Reported measurements

[measured] Na0.702Ca0.298Al1.298Si2.702O8 (at 589 nm, plagioclase (oligoclase), low-temperature, least principal value): refractive index = 1.5
[measured] Ga(OH)3 (at 589 nm): refractive index = 1.7
[measured] MgO (film, antireflective coating): refractive index = 1.7
[measured] Si (crystalline): refractive index = 3.4